Task: give the experimental result for Au (fcc, self-diffusion, for Au).
Answer: activation energy of diffusion 1.9019 eV

Q: What activation energy of diffusion has been measured for Ti (Im-3m, β, below about 1200 C, for Co)?
A: 1.34 eV.

Q: What activation energy of diffusion has been measured for Si (intrinsic doping conditions, for Si)?
A: 4.76 eV.

Q: What activation energy of diffusion has been measured for Si (interstitial diffuser, for Li, 298 to 1623 K)?
A: 0.655 eV.

Task: give the experimental result for W (for C, 1373 to 3073 K).
Answer: activation energy of diffusion 1.9514 eV

Q: What activation energy of diffusion has been measured for Pb (for Sn)?
A: 1.04 eV.

Task: give the experimental result for ZnO (more recent measurements, for H).
Answer: activation energy of diffusion 0.17 eV

Task: give the experimental result for Au0.35Ni0.65 (for Au, 1123 to 1198 K).
Answer: activation energy of diffusion 2.1162 eV

Q: What activation energy of diffusion has been measured for GaAs (for C)?
A: 1.75 eV.

Q: What activation energy of diffusion has been measured for MgO (Fm-3m, rocksalt, doped with 2700 ppm Sc, for Cr)?
A: 2.05 eV.

Task: give the experimental result for Fe (Im-3m, α, bcc, substitutional impurity, for Co).
Answer: activation energy of diffusion 2.4 eV

Q: What activation energy of diffusion has been measured for Ti (Im-3m, β, below about 1200 C, for Mn)?
A: 1.4874 eV.

Task: give the experimental result for Al0.30Ga0.70As (for Si).
Answer: activation energy of diffusion 1.3 eV

Task: give the experimental result for GaAs (erfc fit to bulk part of profile, near-surface part ignored, for Fe).
Answer: activation energy of diffusion 1.8 eV

Q: What activation energy of diffusion has been measured for Ni0.762Al0.238 (Pm-3m, L1_2 (Cu3Au type), for Ni, 1193 to 1553 K)?
A: 3.173 eV.

Q: What activation energy of diffusion has been measured for V (bcc, dilute limit, for D)?
A: 0.073 eV.

Q: What activation energy of diffusion has been measured for Si (for Ga, along [111], 1378 to 1633 K)?
A: 3.51 eV.

Q: What activation energy of diffusion has been measured for NiAl (Pm-3m, B2, for Ni)?
A: 3.01 eV.

Q: What activation energy of diffusion has been measured for Fe0.5Co0.5 (bcc, disordered, for Fe, 1068 to 1218 K)?
A: 2.39 eV.

Q: What activation energy of diffusion has been measured for NaCl (intrinsic range, roughly corrected for vacancy-pair contribution, for Na)?
A: 1.95 eV.

Q: What activation energy of diffusion has been measured for TaC (for Ta)?
A: 5.2731 eV.

Task: give the experimental result for NaCl (impurity diffusion in saturation limit, for Ca).
Answer: activation energy of diffusion 0.96 eV

Q: What activation energy of diffusion has been measured for MgO (for Y)?
A: 3.1 eV.

Q: What activation energy of diffusion has been measured for Si (for Si)?
A: 5.02 eV.

Task: give the experimental result for CdSe (saturated Se pressure, for Cd, 873 to 1173 K).
Answer: activation energy of diffusion 2.18 eV

Task: give the experimental result for Si (neutral vacancy component, for Al).
Answer: activation energy of diffusion 3.41 eV

Task: give the experimental result for W (bcc, self-diffusion, for W).
Answer: activation energy of diffusion 6.08 eV

Q: What activation energy of diffusion has been measured for Fe (α, dilute solution, for C)?
A: 0.87162 eV.

Task: give the experimental result for InSb (average D at lower concentration, for Zn).
Answer: activation energy of diffusion 0.86 eV

Task: give the experimental result for GaAs (from diffusion depth squared over time, undoped host, for Zn).
Answer: activation energy of diffusion 2.3 eV

Q: What activation energy of diffusion has been measured for Si (intrinsic, low impurity concentration, for B)?
A: 3.46 eV.

Task: give the experimental result for Si (for Ge, 1150 to 1660 K).
Answer: activation energy of diffusion 5.335 eV